Experimental results

Researchers measured BeO (ceramic, purity >99.5%, 1 MHz and below) and found that its static permittivity is 7.1.
Researchers measured C60 (film, fcc) and found that its static permittivity is 4.4.
Researchers measured Ba2MgWO6 (complex perovskite, at microwave frequency) and found that its static permittivity is 19.
When CaCO3 (R-3c, calcite, at 10 kHz, along c, 290 to 295 K) is measured, the static permittivity is 8.
When SiO2 (quartz, along c, 293 K) is measured, the static permittivity is 4.7.
Researchers measured (Pb0.5Ca0.5)0.95Nd0.05(Fe0.5Nb0.5)O3 (ceramic, microwave frequency) and found that its static permittivity is 100.
Researchers measured KH2PO4 (KDP, low frequency, in the basal plane) and found that its static permittivity is 45.
Researchers measured Ba(Zr0.2Ti0.8)O3 (ceramic, normally sintered at 1400 C) and found that its static permittivity is 7869.
When Ba4.5Nd7Bi2Ti18O54 (ceramic, microwave frequency) is measured, the static permittivity is 112.
When Ge (diamond) is measured, the static permittivity is 16.2.
When BaSnB2O6 (ceramic, commercial LTCC product) is measured, the static permittivity is 8.5.
Researchers measured CdS (constant stress (free), along polarisation direction, along c) and found that its static permittivity is 10.3.
When Se (gray, at 3.3 cm wavelength) is measured, the static permittivity is 8.5.
When Ba3V4O13 (ceramic, monoclinic, microwave frequency) is measured, the static permittivity is 9.6.
When CuInTe2 (along c, 300 K) is measured, the static permittivity is 12.9.
Researchers measured Al2O3 (at 3 GHz, 300 K) and found that its static permittivity is 9.8.